Experiment gives ZnO (film) a piezoelectric coefficient e31 of -0.51 C/m².

Experiments find that ZnO (P63mc, wurtzite) has a piezoelectric coefficient e31 of -0.57 C/m².